{"formula": "Al2O3 (ceramic, 99.5% pure, 298 to 1073 K)", "source": "experimental", "linear thermal expansion coefficient [10⁻⁶/K]": 8}